Laboratory data

Experiments find that Pb (bulk) has a superconducting temperature of 7.196 K.